{"formula": "MnCl2(H2O)4 (298 K)", "source": "experimental", "formation enthalpy [kJ/mol]": -1687.4}
{"formula": "CaSe (Fm-3m, B1, 298.15 K)", "source": "experimental", "formation enthalpy [kJ/mol]": -368.2}
{"formula": "H2MoO4(H2O) (yellow)", "source": "experimental", "formation enthalpy [kJ/mol]": -1359.8}
{"formula": "XeO3 (solid, 298 K)", "source": "experimental", "formation enthalpy [kJ/mol]": 401.7}
{"formula": "TcO2 (298 K)", "source": "experimental", "formation enthalpy [kJ/mol]": -434.3}
{"formula": "CaS (cubic, 298 K)", "source": "experimental", "formation enthalpy [kJ/mol]": -473.2}
{"formula": "FeB (orthorhombic, 298 K)", "source": "experimental", "formation enthalpy [kJ/mol]": -72.8}
{"formula": "CaSO4 (Cmcm, anhydrite, 298.15 K)", "source": "experimental", "formation enthalpy [kJ/mol]": -1437}
{"formula": "VCl3 (trigonal)", "source": "experimental", "formation enthalpy [kJ/mol]": -581}
{"formula": "CoCr2O4 (298.15 K)", "source": "experimental", "formation enthalpy [kJ/mol]": -1437.5}
{"formula": "ZnBr2 (298 K)", "source": "experimental", "formation enthalpy [kJ/mol]": -327.8}
{"formula": "Sm(IO3)3 (298 K)", "source": "experimental", "formation enthalpy [kJ/mol]": -1381}